Laboratory data

[experimental] La3Te4 (298 K): electron mobility = 11.5 cm²/(V s)
[experimental] Zn0.98Al0.02O (ceramic, 9.5e+19 carriers per cm³, wurtzite, nominal composition, randomly oriented ceramic, Hall, 298 K): electron mobility = 49.3 cm²/(V s)
[experimental] ZnO (3.6e+16 carriers per cm³, n-type, undoped, melt-grown, Hall, 78 K): electron mobility = 298 cm²/(V s)
[experimental] GaN (P63mc, film, 2.6e+17 carriers per cm³, wurtzite, n-type, 3 um epilayer on a-axis sapphire, GaN buffer, Hall, 300 K): electron mobility = 357 cm²/(V s)
[experimental] In2O3 (film, 4e+20 carriers per cm³, Te-doped, 4.5 at.%, Hall): electron mobility = 50 cm²/(V s)
[experimental] GaP (F-43m, 1e+17 carriers per cm³, zincblende, 300 K): electron mobility = 160 cm²/(V s)
[experimental] GaSb (film, n-type, lightly Te-doped, MBE layer, Hall, 300 K): electron mobility = 4200 cm²/(V s)
[experimental] AlN (7e+17 carriers per cm³, n-type doped, highly compensated): electron mobility = 11 cm²/(V s)
[experimental] InSb (film, 1.4e+17 carriers per cm³, n-type, heterostructure on semi-insulating GaAs): electron mobility = 16000 cm²/(V s)
[experimental] InSb (approximate value): electron mobility = 60000 cm²/(V s)
[experimental] InAs (impurity concentration 2.3e16 per cm3): electron mobility = 24000 cm²/(V s)
[experimental] ZnIn2Se4 (I-4, n-type, rough guide value, 298 K): electron mobility = 35 cm²/(V s)
[experimental] Ga2O3 (7e+17 carriers per cm³, β, along [100]): electron mobility = 83 cm²/(V s)
[experimental] KNbO3 (298 K): electron mobility = 0.5 cm²/(V s)
[experimental] C (diamond, Hall, 600 K): electron mobility = 130 cm²/(V s)
[experimental] Ga0.42In0.58As0.92P0.08 (film, undoped, Hall, 77 K): electron mobility = 45000 cm²/(V s)